Laboratory data

composition, source, density [g/cm³]
Al (X-ray density from lattice parameter), measured, 2.6987